Experiment gives CuF2 a heat capacity of 66 J/(mol K).
Experiments find that CuO (298 K) has a heat capacity of 42 J/(mol K).
Experiments find that Ca10(PO4)6(OH)2 (hydroxyapatite, 298.16 K) has a heat capacity of 771 J/(mol K).
Experiment gives Rh2O (298 K) a heat capacity of 73 J/(mol K).